{"formula": "Cu (at 1750 nm)", "source": "measured", "reflectance [%]": 96}
{"formula": "NiSbS (ullmannite, visible light)", "source": "measured", "reflectance [%]": 45}
{"formula": "MnO(OH) (at 580 nm, manganite, middle principal value)", "source": "measured", "reflectance [%]": 17}
{"formula": "NiS (at 589 nm, millerite, along c)", "source": "measured", "reflectance [%]": 59}
{"formula": "Ag (at 400 nm, polished surface, 293 K)", "source": "measured", "reflectance [%]": 88}
{"formula": "CuFe2S3 (Fm-3m, at 640 nm, isocubanite)", "source": "measured", "reflectance [%]": 40}
{"formula": "Cu (film, at 5000 nm, evaporated film)", "source": "measured", "reflectance [%]": 99}
{"formula": "Ge (at 206.6 nm, derived from ellipsometric dielectric constants)", "source": "measured", "reflectance [%]": 65}
{"formula": "Cu2S (at 540 nm, chalcocite)", "source": "measured", "reflectance [%]": 32}
{"formula": "Ni (at 400 nm, polished, near-normal incidence)", "source": "measured", "reflectance [%]": 53}
{"formula": "Se (P3121, at 700 nm, trigonal, along c)", "source": "measured", "reflectance [%]": 35}
{"formula": "PbTeCl2 (at 580 nm, kolarite, R2, maximum)", "source": "measured", "reflectance [%]": 29}
{"formula": "Cr (at 300 nm, 298 K)", "source": "measured", "reflectance [%]": 67}
{"formula": "TiO2 (P42/mnm, rutile, visible light, polished section, along c)", "source": "measured", "reflectance [%]": 23}
{"formula": "Cr (at 1000 nm, 298 K)", "source": "measured", "reflectance [%]": 63}
{"formula": "Co (Fm-3m, film, at 1550 nm, fcc, approximate, at 0.8 eV)", "source": "measured", "reflectance [%]": 80}